Experimental results

Experiments find that (NH4)2MnCl4(H2O)2 (P42/mnm, K2CuCl4(H2O)2 type, tetragonal) has a unit cell of a = 7.514 Å.